P (P2/c, violet (Hittorf's) phosphorus, indirect, approximate, diffuse reflectance spectroscopy) by measurement -> optical gap 1.7 eV